{"formula": "Lu2Os3Si5 (P4/mnc, Sc2Fe3Si5 type)", "source": "experimental", "unit cell": "a = 10.63 Å, c = 5.588 Å"}
{"formula": "HgAl2Te4 (298 K)", "source": "experimental", "unit cell": "a = 6.004 Å, c = 12.11 Å"}
{"formula": "ThCoAl (P-62m, Fe2P type, along c)", "source": "experimental", "unit cell": "c = 4.036 Å"}
{"formula": "Mg3SiO4F2 (norbergite)", "source": "experimental", "unit cell": "a = 4.71 Å, b = 10.272 Å, c = 8.748 Å"}
{"formula": "PbO2 (P42/mnm, plattnerite)", "source": "experimental", "unit cell": "a = 4.941 Å, c = 3.374 Å"}
{"formula": "AuCu3 (cubic)", "source": "experimental", "unit cell": "a = 3.75 Å"}
{"formula": "(NH4)2FeCl4(H2O)2 (H4_1)", "source": "experimental", "unit cell": "a = 7.52 Å, c = 8.18 Å"}
{"formula": "Co (P63/mmc, α, hcp, 293 K)", "source": "experimental", "unit cell": "a = 2.505 Å"}
{"formula": "Cs2B8O13 (powder)", "source": "experimental", "unit cell": "a = 14.34 Å, c = 12.38 Å"}
{"formula": "YbRh1.1Sn3 (phase III, face-centred cubic, made at 40 kbar and 800 °C)", "source": "experimental", "unit cell": "a = 13.735 Å"}
{"formula": "NaMnF3 (monoclinic perovskite)", "source": "experimental", "unit cell": "a = 3.997 Å, b = 3.992 Å, c = 3.997 Å"}
{"formula": "Co2P (anti-PbCl2 type, Co-rich limit)", "source": "experimental", "unit cell": "a = 5.646 Å, b = 3.513 Å, c = 6.608 Å"}
{"formula": "AlPO4 (monoclinic)", "source": "experimental", "unit cell": "a = 37.386 Å, b = 5.045 Å, c = 26.222 Å"}
{"formula": "U2N3 (P-3m1, hexagonal, La2O3 type)", "source": "experimental", "unit cell": "a = 3.698 Å, c = 5.839 Å"}
{"formula": "Ni2MnIn (Fm-3m, L21, 298 K)", "source": "experimental", "unit cell": "a = 6.069 Å"}
{"formula": "SmFe11TiC (I4/mmm, ThMn12 type)", "source": "experimental", "unit cell": "a = 8.58 Å, c = 4.8 Å"}
{"formula": "Rb2Pt(SCN)6", "source": "experimental", "unit cell": "a = 6.76 Å, c = 10.49 Å"}
{"formula": "CrB (orthorhombic)", "source": "experimental", "unit cell": "c = 2.94 Å"}
{"formula": "NbI5 (monoclinic)", "source": "experimental", "unit cell": "a = 10.58 Å, b = 6.58 Å, c = 13.88 Å"}
{"formula": "RuSi (cubic)", "source": "experimental", "unit cell": "a = 4.703 Å"}
{"formula": "Sr (Im-3m, β (bcc), high-temperature phase, above 547 C)", "source": "experimental", "unit cell": "a = 4.87 Å"}
{"formula": "PrBi (Fm-3m, NaCl type)", "source": "experimental", "unit cell": "a = 6.463 Å"}
{"formula": "La6CdGe2S14", "source": "experimental", "unit cell": "a = 10.378 Å, c = 5.808 Å"}
{"formula": "CuNd3SnS7 (hexagonal)", "source": "experimental", "unit cell": "c = 6.021 Å"}
{"formula": "KNO3 (II, 373 K)", "source": "experimental", "unit cell": "a = 5.428 Å, b = 9.185 Å, c = 6.503 Å"}
{"formula": "Ir2Y (Fd-3m, C15 Cu2Mg type)", "source": "experimental", "unit cell": "a = 7.524 Å"}
{"formula": "AmF3 (LaF3 type)", "source": "experimental", "unit cell": "a = 7.044 Å, c = 7.225 Å"}
{"formula": "Ti3AlC2 (312 MAX phase)", "source": "experimental", "unit cell": "a = 3.07 Å, c = 18.58 Å"}
{"formula": "K2SO4 (P63/mmc, α, 913 K)", "source": "experimental", "unit cell": "a = 5.917 Å, c = 8.182 Å"}
{"formula": "K2Hg3Sn2S8 (α, orthorhombic)", "source": "experimental", "unit cell": "a = 19.522 Å"}
{"formula": "Ca(Fe0.5Ta0.5)O3 (perovskite, monoclinic)", "source": "experimental", "unit cell": "a = 3.89 Å, b = 3.88 Å, c = 3.89 Å"}
{"formula": "Tl4PbI6", "source": "experimental", "unit cell": "a = 19.117 Å, b = 9.877 Å, c = 4.586 Å"}